Measurements on ZrNiSn (polycrystal, half-Heusler, PECS sintered) yield a Young's modulus of 214 GPa.

By experiment, one obtains for Cu0.973Sn0.027 (293 K) a Young's modulus of 110 GPa.

By experiment, one obtains for Al2O3 (ceramic, typical value, 1473 K) a Young's modulus of 331 GPa.

By experiment, one obtains for Cu (polycrystal, wire) a Young's modulus of 108.9 GPa.

By experiment, one obtains for Cu (polycrystal, annealed, commercial purity, 293 K) a Young's modulus of 112.7 GPa.

Measurements on Si3N4 yield a Young's modulus of 289 GPa.

By experiment, one obtains for MgAl2O4 (ceramic, dense-sintered, 293 K) a Young's modulus of 220.65 GPa.

By experiment, one obtains for C (Fd-3m, diamond, 298 K) a Young's modulus of 1120 GPa.